In the laboratory, Be (enthalpy of atomisation) shows a cohesive energy of 324.6 kJ/mol. In the laboratory, As (atomisation enthalpy at 298.15 K, 298 K) shows a cohesive energy of 302.5 kJ/mol.